## Ti (bulk, 273 K)
Measured results
resistivity: 39 μΩ cm

## Nb0.85Ti0.15 (arc-melted, cold rolled, annealed 70 h at 1000 C, water quenched, 300 K)
Measured results
resistivity: 25 μΩ cm

## Ni (residual resistivity subtracted, 295 K)
Measured results
resistivity: 7 μΩ cm

## NbC0.808 (ceramic, pressed and sintered powder, 298 K)
Measured results
resistivity: 151.9 μΩ cm

## ZrC0.80 (298 K)
Measured results
resistivity: 131 μΩ cm

## ThS (293 K)
Measured results
resistivity: 20 μΩ cm

## Cu0.046Ni0.954 (polycrystal, 293 K)
Measured results
resistivity: 12.5 μΩ cm

## Nb (bcc, 273 K)
Measured results
resistivity: 12.5 μΩ cm

## Mo (298 K)
Measured results
resistivity: 5.26 μΩ cm

## Cu0.53Ni0.45Fe0.02 (300 K)
Measured results
resistivity: 44 μΩ cm

## Co (α hcp)
Measured results
resistivity: 5.06 μΩ cm

## C8Rb (stage 1, in the basal plane, 300 K)
Measured results
resistivity: 10 μΩ cm

## Y2C3 (I-43d, polycrystal, Pu2C3 type, arc-melted, 293 K)
Measured results
resistivity: 446 μΩ cm

## Pt (99.999% pure, annealed, residual resistivity ratio 5000, 800 K)
Measured results
resistivity: 28.82 μΩ cm

## Pd0.9421Ir0.0579
Measured results
resistivity: 26 μΩ cm

## Mo0.744Re0.256 (1473 K)
Measured results
resistivity: 68 μΩ cm

## Cs2(Pt(CN)4)(FHF)0.39 (I4/mcm, conductivity along Pt chain, maximum of measured crystals, along c, 298 K)
Measured results
resistivity: 500 μΩ cm

## Bi (along c, 298 K)
Measured results
resistivity: 135.1 μΩ cm

## Dy (along c, 298 K)
Measured results
resistivity: 77.4 μΩ cm

## Cr (293 K)
Measured results
resistivity: 12.75 μΩ cm

## W0.951Re0.049 (W-5 wt% Re)
Measured results
resistivity: 11.63 μΩ cm

## Na (printed as electrical conductivity, 293 K)
Measured results
resistivity: 4.76 μΩ cm

## Gd0.50Cr0.50 (amorphous, 298 K)
Measured results
resistivity: 202 μΩ cm

## Cu0.030Au0.970 (293 K)
Measured results
resistivity: 3.57 μΩ cm

## Cu0.938Pd0.062 (90 wt% Cu, 100 K)
Measured results
resistivity: 5.69 μΩ cm

## Pb (473 K)
Measured results
resistivity: 36 μΩ cm

## Sb (273 K)
Measured results
resistivity: 35.42 μΩ cm

## Y (hexagonal, 298 K)
Measured results
resistivity: 65 μΩ cm

## Au0.698Pt0.302 (quenched solid solution, 70Au-30Pt by weight, 293 K)
Measured results
resistivity: 34 μΩ cm

## Mg (P63/mmc, hcp, along c, 293 K)
Measured results
resistivity: 3.77 μΩ cm

## Au0.684Pd0.316 (polycrystal, 293 K)
Measured results
resistivity: 12.93 μΩ cm

## ZrTe5 (orthorhombic, along a, 298 K)
Measured results
resistivity: 700 μΩ cm